Experimental results

ZnO (P63mc, film, wurtzite, direct, doped with 2 at.% Ta, sputtered at 275 C, Tauc plot) by measurement -> optical gap 3.44 eV
CdTe (film, cubic, direct, 220 nm thermally evaporated film, Tauc plot) by measurement -> optical gap 1.56 eV
Cu0.98In0.73Ga0.25Se2.03 (I-42d, film, chalcopyrite, pulse electrodeposited, annealed; composition from EDS, Tauc plot) by measurement -> optical gap 1.29 eV
C (amorphous, film, a-C, dc magnetron sputtered at 10 W) by measurement -> optical gap 0.68 eV
Be0.1Al0.9B12 (α-AlB12 related, nominal composition, optical absorption, 300 K) by measurement -> optical gap 2.12 eV
Ga2O3 (R-3c, film, α, corundum, direct transition assumed in Tauc fit, optical transmittance) by measurement -> optical gap 5.15 eV
WO3 (powder, UV-vis diffuse reflectance, 298 K) by measurement -> optical gap 2.5 eV
VO2 (monoclinic M1) by measurement -> optical gap 0.6 eV
SiO2 by measurement -> optical gap 8.4 eV
SnO (amorphous, film, sol-gel film spun at 1000 rpm, direct allowed Tauc fit, carrier density about 1.2e19 per cm3, Tauc plot) by measurement -> optical gap 2.36 eV
SrTiO3 (powder, direct, UV-Vis DRS Tauc plot) by measurement -> optical gap 3.27 eV
InAs (optical, 300 K) by measurement -> optical gap 0.36 eV